Measured properties

formula	activation energy of diffusion (experimental) [kJ/mol]
Fe (α, for Co, 1073 to 1773 K)	259
Fe0.9789V0.0211 (polycrystal, α, for Fe, 1373 to 1573 K)	257.5
CsCl (for Cs)	148
Na (for Na)	44
BeO (for Be)	276
Pd (fcc, for H)	22.2
Co (chemical diffusion, 0-5 at% W, for W, 1373 to 1573 K)	238.4
Fe (Im-3m, α, bcc, ferromagnetic range, for Ag)	259
MgO (for Ni, 2173 to 2733 K)	202.7
Au (polycrystal, for Ni, 973 to 1323 K)	188.4
Ti0.98V0.02 (β, chemical interdiffusion, for V, 1173 to 1523 K)	165.9
Nb (for O)	115.87
Ti (alpha, for Ti, in the basal plane, 873 to 1133 K)	303
PuH2.62 (for H, 116 to 294 K)	11.5
Au (polycrystal, for Sb, 1003 to 1278 K)	129.4
Ni (for Ni)	293.2
Ni (for H, 573 to 1073 K)	44.1
Au (for Au, 900 to 1200 K)	165
Ni (below 1 at.% Mg, for Mg, 1323 to 1573 K)	234.5
Zn (for H, in the basal plane, 298 to 344 K)	18.62
Fe (γ, for C)	133.76
RbF (for Kr, 570 to 1000 K)	132
Pr (polycrystal, β, for La, 1080 to 1190 K)	107.6
MgO (Fm-3m, rock-salt, intrinsic, for O)	460